Researchers measured ZrB12 (cubic) and found that its unit cell is a = 7.42 Å.
Researchers measured CeRu3B2 (P6/mmm, hexagonal CeCo3B2 type) and found that its unit cell is a = 5.52 Å.
When TmBa2Cu3O7 (orthorhombic) is measured, the unit cell is a = 3.85 Å.
When ZrS2 (P-3m1, C6) is measured, the unit cell is a = 3.66 Å, c = 5.83 Å.
Researchers measured HSO3F (123 K) and found that its unit cell is a = 4.87 Å, b = 6.74 Å, c = 9.36 Å.
Researchers measured SrCeO3 (GdFeO3-type orthorhombic perovskite, 298 K) and found that its unit cell is a = 6.01 Å, b = 6.15 Å, c = 8.58 Å.
When AmOCl (tetragonal) is measured, the unit cell is a = 4 Å, c = 6.78 Å.
When YNbO4 (M (monoclinic)) is measured, the unit cell is a = 5.29 Å, b = 10.94 Å, c = 5.07 Å.
When NiS (high-temperature form, NiAs type) is measured, the unit cell is a = 3.44 Å.
When NpF6 (orthorhombic) is measured, the unit cell is a = 9.92 Å, b = 8.99 Å, c = 5.22 Å.
Researchers measured LiUF5 (tetragonal) and found that its unit cell is a = 14.88 Å, c = 6.55 Å.
Researchers measured YNi5 (hexagonal) and found that its unit cell is a = 4.89 Å, c = 3.98 Å.
When Mn4Er6Si6O24(OH)2 (apatite, hydrothermally synthesized) is measured, the unit cell is a = 9.28 Å, c = 6.63 Å.
Researchers measured Sm6CoGe2S14 (hexagonal) and found that its unit cell is c = 5.74 Å.
Researchers measured Cu3As (β-domeykite, hexagonal) and found that its unit cell is a = 7.14 Å, c = 7.32 Å.
When MgAl2(PO4)2(OH)2 (lazulite) is measured, the unit cell is a = 7.15 Å.